Values from experiment

By experiment, one obtains for PbF2 (beta, 298.15 K) a formation enthalpy of -675.99 kJ/mol.
Measurements on Ta2N (298.15 K) yield a formation enthalpy of -270.3 kJ/mol.